Values from experiment

Task: give the experimental result for Cr (Im-3m, bcc, 298 to 1773 K).
Answer: linear thermal expansion coefficient 14 10⁻⁶/K

Task: give the experimental result for Al2O3 (sapphire, average over directions, 273 to 773 K).
Answer: linear thermal expansion coefficient 7.7 10⁻⁶/K

Q: What linear thermal expansion coefficient has been measured for (Fe0.94Cr0.06)3C (polycrystal, cementite, mean from 293 K to Curie temperature, along a, 293 K)?
A: 4 10⁻⁶/K.

Q: What linear thermal expansion coefficient has been measured for Zr (along c, 200 K)?
A: 6.5 10⁻⁶/K.

Q: What linear thermal expansion coefficient has been measured for AlN (ceramic, translucent commercial grade, 298 to 773 K)?
A: 4.4 10⁻⁶/K.

Q: What linear thermal expansion coefficient has been measured for LaNb0.9Sb0.1O4 (I41/a, scheelite, in dry Ar, 624 to 1273 K)?
A: 9.1 10⁻⁶/K.

Task: give the experimental result for Tl2Ba2CuO6 (orthorhombic Tl-2201, above room temperature in helium; oxygen content 6+delta, along a).
Answer: linear thermal expansion coefficient 16 10⁻⁶/K

Task: give the experimental result for Br (solid, along b, 200 K).
Answer: linear thermal expansion coefficient 86 10⁻⁶/K